When In (empirical, from tunnelling, Tc and specific heat) is measured, the electron–phonon coupling constant is 0.81. Researchers measured V3Ga0.7Sn0.3 (A15) and found that its electron–phonon coupling constant is 0.63. Researchers measured Pb and found that its electron–phonon coupling constant is 1.45. When Zr0.25Nb0.75 (bcc, from measured Tc with mu* = 0.13, McMillan) is measured, the electron–phonon coupling constant is 0.93. Researchers measured Mo0.8Re0.2 (bcc, from Tc and Debye temperature, mu* = 0.13 assumed, McMillan) and found that its electron–phonon coupling constant is 0.68. When Tl is measured, the electron–phonon coupling constant is 0.71. Researchers measured HfV2 (Laves phase) and found that its electron–phonon coupling constant is 1. Researchers measured Tl (P63/mmc, hcp) and found that its electron–phonon coupling constant is 0.8. Researchers measured Ca12Al14O33 (electride C12A7:e-, most free O2- ions replaced by electrons; from Tc with mu* assumed 0.2; approximate, McMillan) and found that its electron–phonon coupling constant is 0.45. Researchers measured In0.9Tl0.1 (tunnelling) and found that its electron–phonon coupling constant is 0.85. When HfNbReTiZr (bcc, McMillan) is measured, the electron–phonon coupling constant is 0.69. Researchers measured Zn and found that its electron–phonon coupling constant is 0.48. When (Mo0.6Ru0.4)80P20 (amorphous, from McMillan equation with mu* = 0.13, McMillan) is measured, the electron–phonon coupling constant is 0.71. Researchers measured Ta (tunnelling) and found that its electron–phonon coupling constant is 0.7. When Nb (from Tc with mu* = 0.13, McMillan) is measured, the electron–phonon coupling constant is 0.97. When Zr0.73Mo0.27 (amorphous, film, from measured Tc, mu* = 0.13, Debye temperature scaled from Zr3Rh, McMillan) is measured, the electron–phonon coupling constant is 0.67.